Reported measurements

| compound | bulk modulus [GPa], measured |
|---|---|
| Re (Reuss value from single-crystal elastic constants, 73 K) | 370.7 |
| KCl (adiabatic, 523 K) | 16.49 |
| Zr2InC (MAX phase) | 127 |
| PbO2 (Fm-3m, CaF2 type) | 181 |
| NaI (adiabatic) | 16.1 |
| PbI2 (P-3m1, CdI2 type, adiabatic, Hill average of single-crystal elastic constants, 298 K) | 15.44 |
| C (polycrystal, cubic, polycrystal average from single-crystal data, 293 K) | 417 |
| NbO2 | 235 |
| U (polycrystal, alpha, alpha rolled at 630 C, 298 K) | 105 |
| Li (bcc) | 11.5 |
| MgSiO3 (perovskite, K' assumed 4) | 247 |
| Rb (298 K) | 2.66 |
| Gd | 37.9 |
| NaF (298 K) | 46 |
| MnO (adiabatic, recommended value, 300 K) | 150.6 |
| CaF2 (cubic, 298 K) | 87.3 |
| W (polycrystal, annealed, commercial purity) | 311 |
| W (Im-3m, bcc, derived from single-crystal elastic constants, 298 K) | 310.4 |
| Gd (hexagonal) | 37.9 |
| Pb (cubic, 300 K) | 44.7 |
| V3O5 (isothermal, linear PV fit) | 269 |
| KI (Fm-3m, NaCl structure, 298 K) | 12.2 |
| CsVO3 (isothermal, linear P-V fit) | 62.9 |
| MgCu2 (adiabatic, from single-crystal elastic constants, 200 K) | 88.8 |
| Np (298 K) | 118 |
| Al (Fm-3m, fcc, adiabatic, 293 K) | 76.1 |
| ZnS (F-43m, zincblende) | 76.6 |
| Ni (polycrystal, soft, 293 K) | 177 |
| RbI (Fm-3m, rocksalt, isothermal, from compiled compressibilities, 298 K) | 10.5 |
| Y | 44.9 |
| Sm4Bi3 (I-43d, polycrystal, anti-Th3P4 type, Murnaghan fit below the valence transition pressure, 298 K) | 52.3 |
| BeO (isothermal, 298 K) | 220.1 |